Laboratory data

## ZnS (F-43m, zincblende, direct gap)
Experimental results
temperature slope of the gap: -0.53 meV/K

## GaAs (zincblende)
Experimental results
temperature slope of the gap: -0.43 meV/K

## GaP (indirect, optical absorption edge)
Experimental results
temperature slope of the gap: -0.55 meV/K

## CdTe (F-43m, zincblende)
Experimental results
temperature slope of the gap: -0.41 meV/K